Experimental results

Measurements on K2Sr(SO4)2 (R-3m, at 589 nm, kalistrontite, along c) yield a refractive index of 1.549.

Measurements on Al2(PO4)F2(OH)(H2O)7 (Fddd, at 589 nm, fluellite, natural, Hagendorf, greatest principal value) yield a refractive index of 1.509.

By experiment, one obtains for (NH4)2ZnCl4 (at 589 nm, least principal value) a refractive index of 1.585.

By experiment, one obtains for K2PtCl6 (at 589 nm) a refractive index of 1.827.